Task: give the experimental result for Cs2Pt(CN)4(N3)0.25(H2O)0.5 (tetragonal, for Pt-Pt).
Answer: bond length 2.9 Å